Laboratory data

- Si (for B-vacancy pair): defect level above the valence band (experimental) 0.32 eV
- GaAs (acceptor, bulk material, for Ni): defect level above the valence band (experimental) 0.38 eV